Measured properties

compound, source, core-level binding energy [eV]
"NaF (1s, relative to vacuum level, for Na)", experimental, 1076
"Pr (4d3/2, for Pr)", experimental, 115.1
"Zn(IO3)2 (Zn 3d, ionization energy corrected for charging, for Zn)", experimental, 15.6
"Hf2FeH4 (4d5/2, relative to Fermi level, for Hf)", experimental, 211.5
"CsBr (5p3/2, for Cs)", experimental, 10.2
"Al2O3 (γ, 1s, C 1s = 284.4 eV reference, for O)", experimental, 530.35
"CaCO3 (3p, C1s at 285.0 eV, for Ca)", experimental, 25
"Cu2ZnSnS4 (film, 2p3/2, electrodeposited and sulfurized film, for S)", experimental, 162